Measured properties

composition, source, transition pressure [GPa]
"CoCrFeMnNi (fcc, to hcp, helium medium)", measured, 22.1
"NaClO3 (I, to phase II, 443 K)", measured, 1.2749
"ZrO2 (monoclinic, to orthorhombic, NaCl pressure medium, 298 K)", measured, 5.4
"Ca (Fm-3m, fcc, to bcc)", measured, 20
"InAs (F-43m, zincblende, to NaCl structure)", measured, 7
Lu (to hR9), measured, 25
"Sr (mC12 (Sr-IV), to incommensurate host/guest tI10.8 (Sr-V), 298 K)", measured, 46.3
"BaTiO3 (P4mm, tetragonal, to cubic perovskite, approximate, 300 K)", measured, 2
"Ge (Fd-3m, diamond (cF8-C), to tI4-Sn type; lower stability limit of new phase, 298 K)", measured, 9
"I (bco, I-II, to bct I-III)", measured, 43
"Se (rhombohedral, to metallic state, after gradual change to trigonal)", measured, 16
"InAs (F-43m, zincblende, to NaCl structure)", measured, 6.9
"KHSO4 (between modifications II and IV, 473 K)", measured, 0.1775
"KNO3 (between modifications II and III, 393 K)", measured, 0.05
"AlP (F-43m, zincblende, to NiAs structure, pressure increasing, no pressure medium)", measured, 14.2
"KHSO4 (between modifications I and II, 463.6 K)", measured, 0.09807
"CuAlO2 (R-3m, delafossite, to unresolved structure)", measured, 34
"GaAs (pressure calibration point, 298 K)", measured, 18.7
"ZnSe (F-43m, zincblende, to NaCl structure)", measured, 13.7
"TlNO3 (between phases II and III, 367.7 K)", measured, 0.2942
"ZnO (P63mc, wurtzite, to cubic NaCl structure, on increasing pressure)", measured, 9
"HgTe (cinnabar, to NaCl structure)", measured, 8
"Pb (Fm-3m, ccp (cF4, Cu type), to hcp (hP2, Mg type), 298 K)", measured, 13.9
PbSe (to unspecified high-pressure polymorph), measured, 4.2169